Experiments find that Nd (polycrystal, for Nd) has an effective paramagnetic moment of 3.33 μB.
Experiments find that Rh1.2Ni0.8MnSn (Fm-3m, L2_1 Heusler, for Mn) has an effective paramagnetic moment of 4.87 μB.
Experiment gives SrFeO3 (perovskite, for Fe) an effective paramagnetic moment of 5.8 μB.
Experiment gives NdRu4As12 (Im-3, filled skutterudite, for Nd) an effective paramagnetic moment of 3.58 μB.